composition	zone-centre LO phonon (lab-measured) [meV]
PbSe (4.2 K)	16.5
SnTe (Fm-3m, rock-salt, 4 K)	17.2
Zn0.12Cd0.10Hg0.78Te (HgTe-like mode)	17
GaN	90
ZnSe (film, epitaxial on GaAs, 1.8 K)	31.6
CdS (bulk, rounded value)	40
GaAs (F-43m, zincblende)	36
Ga0.5In0.5Sb (polycrystal, 300 K)	27.6
ZnS (F-43m, zincblende, 300 K)	43.2
NaCl (300 K)	33.4
Ga0.38In0.62As (film, GaAs-like mode, 300 K)	32.7
AlN (film, 10 K)	110
InAs (heavily doped p-n junction, 4.2 K)	30.1
Ge (p-type, doped)	38